formula, source, defect level below the conduction band [eV]
"SiC (P63mc, 6H, quasi-cubic sites, tentative identification, thermal activation energy, for silicon vacancy-nitrogen complex)", experimental, 0.67
"GaAs (donor, Ga site, approximate, for Sn)", experimental, 0.006
"Si (donor, substitutional, for P)", experimental, 0.05
"Si (substitutional, acceptor, mean of several studies, for Au)", experimental, 0.55